Experimental results

- BaTiO3 (ceramic, tetragonal): unit cell (lab-measured) a = 3.996 Å, c = 4.04 Å
- K (Im-3m, bcc, 293 K): unit cell (lab-measured) a = 5.333 Å
- NH4HS (P4/nmm, B10): unit cell (lab-measured) a = 6.023 Å, c = 4.017 Å
- Fe3Zn10 (cubic): unit cell (lab-measured) a = 8.948 Å